Experimental results

formula, source, thermal conductivity [W/(m K)]
"SiO2 (amorphous, film, PECVD film, kappa_t, 300 K)", lab-measured, 1.12
Fe (293 K), lab-measured, 73.2